In0.53Ga0.47As (light holes) was studied experimentally, and its hole mass equals 0.051 m_e. As measured, BiSbTe3 (cyclotron mass, field normal to sample surface, p-type metallic sample) is found to have a hole mass of 0.14 m_e. As measured, InP (heavy holes) is found to have a hole mass of 0.34 m_e. Bi0.92Sb0.08 (p-type, L-point holes, along ellipsoid axis 2) was studied experimentally, and its hole mass equals 0.0025 m_e. As measured, InP (magnetic field parallel to [100], heavy holes, 110 K) is found to have a hole mass of 0.56 m_e. PbTe (Fm-3m, rock-salt, band edge, L point, longitudinal) was studied experimentally, and its hole mass equals 0.31 m_e. SiC (α) was studied experimentally, and its hole mass equals 1.2 m_e. PbTe (L valleys, longitudinal, 298 K) was studied experimentally, and its hole mass equals 0.27 m_e.